compound & method & cohesive energy [kJ/mol] \\
\hline
Al (sublimation enthalpy) & experiment & 327 \\
Be (atomisation enthalpy at 298 K, from standard state, 298 K) & experiment & 324 \\
Sm (sublimation enthalpy to monatomic gas at 298 K, 298 K) & experiment & 207 \\
Co (enthalpy of atomisation) & experiment & 425 \\
In (I4/mmm, A6, enthalpy of sublimation at 298 K, 298 K) & experiment & 243 \\
Sr (standard enthalpy of atomization, 298 K) & experiment & 164 \\
Rb (standard atomisation enthalpy at 298 K, 298 K) & experiment & 82 \\
NaCl (atomization enthalpy at 298 K, 298 K) & experiment & 640 \\
U & experiment & 522 \\
W (enthalpy of atomisation at 298 K, 298 K) & experiment & 857 \\
Rb (enthalpy of atomization at 298 K, 298 K) & experiment & 82 \\
Ru (standard enthalpy of atomisation) & experiment & 669 \\
V (heat of sublimation) & experiment & 517 \\
Cd (sublimation enthalpy to atoms) & experiment & 112 \\
Sn (tetragonal, heat of atomization at 298 K, 298 K) & experiment & 302 \\
Ar (Fm-3m, fcc) & experiment & 7.7 \\